Experiment gives AlN a band gap of 6.3 eV.

Experiment gives Na2KSb (Fm-3m, cubic, AlCu2Mn type, p-type) a band gap of 1.0 eV.